Reported measurements

compound & method & Frenkel pair formation energy [kcal/mol] \\
\hline
AgCl (for Ag) & experiment & 37 \\